Experiments find that La0.68Ti0.96Al0.04O3 (ceramic, microwave frequency) has a static permittivity of 72.
Experiments find that PbZr0.47Ti0.53O3 (film, perovskite, sputtered film) has a static permittivity of 654.
Experiment gives Bi2S3 (orthorhombic, along c) a static permittivity of 120.
Experiments find that LiTaO3 (clamped (constant strain), along c) has a static permittivity of 43.
Experiments find that Al2O3 has a static permittivity of 8.7.
Experiment gives Sr(Zn0.5W0.5)O3 (ceramic, at 7.0 GHz) a static permittivity of 28.
Experiments find that Al2O3 (ceramic, at MHz frequency) has a static permittivity of 9.3.
Experiment gives NH4H2PO4 (small AC field, antiferroelectric, along b, 298 K) a static permittivity of 56.
Experiments find that CaBi2Ta2O9 (ceramic, bismuth layer-structured, m=2, 298 K) has a static permittivity of 81.
Experiments find that Si (at 300 GHz, partly sample-dependent) has a static permittivity of 12.
Experiments find that Al2O3 (alumina waveguide filling, microwave, 7-38 GHz) has a static permittivity of 9.4.
Experiment gives Al2O3 (ceramic, at 1 MHz) a static permittivity of 9.5.
Experiments find that BaTiO3 (largest value, 300 K) has a static permittivity of 4100.
Experiments find that PbTiO3 (eps33, constant stress, poled) has a static permittivity of 203.
Experiment gives BN (film, plasma deposited) a static permittivity of 6.5.
Experiment gives SrTb0.5Nb0.5O3 (ceramic, microwave frequency) a static permittivity of 34.